Values from experiment

In the laboratory, Mo (for H, 1873 to 2573 K) shows a diffusion prefactor D0 of 0.158 cm²/s.
In the laboratory, Pb0.917Sn0.083 (for Sn) shows a diffusion prefactor D0 of 0.18 cm²/s.